Experimental results

CsSbSe2 by measurement -> unit cell a = 7.422 Å, b = 10.161 Å, c = 15.47 Å
BaHo0.5Nb0.5O3 (perovskite, cubic or pseudocubic cell) by measurement -> unit cell a = 4.216 Å
LiFePO4 (powder, olivine, hydrothermal-type synthesis at 30 r/min; axis setting with b longest) by measurement -> unit cell a = 6.01 Å, b = 10.29 Å, c = 4.688 Å
BaBe2Si2O7 (barylite) by measurement -> unit cell a = 9.82 Å, b = 11.67 Å, c = 4.69 Å
Ti0.85Ru0.15 (Im-3m, β (bcc)) by measurement -> unit cell a = 3.194 Å
SmSI (R-3m) by measurement -> unit cell a = 4.547 Å, c = 32.63 Å
La0.6Sr1.4NiO4 (I4/mmm, powder, K2NiF4 type) by measurement -> unit cell a = 3.82 Å, c = 12.32 Å
Ta3Br5O2 (powder, orthorhombic) by measurement -> unit cell a = 8.168 Å, b = 14.748 Å, c = 6.733 Å